Values from experiment

composition & method & refractive index \\
\hline
NH4H2PO4 (at 1060 nm, in the basal plane) & experiment & 1.5 \\
BeAl2O4 (at 750 nm, chrysoberyl, Cr-doped (alexandrite), along a) & experiment & 1.7 \\
CuPbFeOH(PO4)2(H2O)1 (at 589 nm, greatest principal value) & experiment & 2 \\
Ca(VO3)2(H2O)4 (P-1, at 589 nm, rossite, greatest principal value) & experiment & 1.8 \\
ZnTe (at 589 nm, cubic, point group -43m) & experiment & 3.1 \\
AsS (at 630 nm, realgar, middle principal value, 298 K) & experiment & 2.6 \\
As40S10Se50 (amorphous, at 1550 nm) & experiment & 2.8 \\
BaSO4 (Pnma, at 589 nm, baryte, natural, about 3% Sr, least principal value) & experiment & 1.6 \\
PbO (at 671 nm, massicot, least principal value) & experiment & 2.5 \\
Sb2O3 (at 589 nm, valentinite, greatest principal value) & experiment & 2.4 \\
Si (mid-wave infrared, 298 K) & experiment & 3.4 \\
(NH4)3IrCl6(H2O) (at 589 nm, orthorhombic, greatest principal value) & experiment & 1.7 \\
LiNbO3 (typical value, along c) & experiment & 2.2 \\
BaSO4 (orthorhombic, single value listed) & experiment & 1.6 \\
Cu (at 1000 nm) & experiment & 0.33 \\
NaNO3 (at 434 nm, along c, 298 K) & experiment & 1.3 \\